Values from experiment

As measured, Sb is found to have a heat of fusion of 20.08 kJ/mol.
As2O3 (monoclinic) was studied experimentally, and its heat of fusion equals 18.4 kJ/mol.
As measured, LiBO2 is found to have a heat of fusion of 31 kJ/mol.
As measured, Mo is found to have a heat of fusion of 35.98 kJ/mol.
LaCl3 (hexagonal) was studied experimentally, and its heat of fusion equals 54.4 kJ/mol.
As measured, Te is found to have a heat of fusion of 17 kJ/mol.
Fe2SiO4 (Pnma, fayalite) was studied experimentally, and its heat of fusion equals 92.2 kJ/mol.
As measured, H2O2 (solid) is found to have a heat of fusion of 12.5 kJ/mol.
CuCl2 (crI) was studied experimentally, and its heat of fusion equals 15.001 kJ/mol.
As measured, BaBr2 is found to have a heat of fusion of 31.92 kJ/mol.
As measured, Hf (Im-3m, bcc) is found to have a heat of fusion of 27.2 kJ/mol.
Au was studied experimentally, and its heat of fusion equals 13.31 kJ/mol.